Laboratory data

| composition | Knoop hardness [kgf/mm²], measured |
|---|---|
| SiO2 (100 g load, perpendicular to optic axis) | 790 |
| Ni (polycrystal, annealed, industrial purity) | 125 |
| Nb (Im-3m, (110) face, bcc, along [1-11]) | 63 |
| CaF2 (Fm-3m, (111) face, fluorite, along [11-2]) | 158 |